formula	elastic constant C13 (measured) [GPa]
Mg1.854Fe0.144SiO4 (olivine)	72
CdS (298 K)	46